Values from experiment

Si (Fd-3m, diamond structure) was studied experimentally, and its linear thermal expansion coefficient equals 3 10⁻⁶/K. Zn (polycrystal, hot-rolled, along rolling direction, 0.08% Pb, 273 to 373 K) was studied experimentally, and its linear thermal expansion coefficient equals 32 10⁻⁶/K. As measured, Al2O3 (ceramic, 99.5% Al2O3, 293 to 1273 K) is found to have a linear thermal expansion coefficient of 8.3 10⁻⁶/K. As measured, Ge (Fd-3m, diamond structure) is found to have a linear thermal expansion coefficient of 5 10⁻⁶/K. MnFe2O4 (Fd-3m, spinel) was studied experimentally, and its linear thermal expansion coefficient equals 12 10⁻⁶/K. AlN (ceramic, 298 to 1273 K) was studied experimentally, and its linear thermal expansion coefficient equals 5.6 10⁻⁶/K. As measured, VC (Fm-3m, NaCl type) is found to have a linear thermal expansion coefficient of 6.5 10⁻⁶/K. NaCl (mean from 0 C up to high temperature, below melting) was studied experimentally, and its linear thermal expansion coefficient equals 40 10⁻⁶/K.